formula	saturation moment per atom (lab-measured) [μB]
Fe3O4 (cubic, low temperature)	0.571